Experiment gives Tl0.5Pb0.5Sr2CaCu2O7 (approximate, ideal formula) a superconducting temperature of 85 K.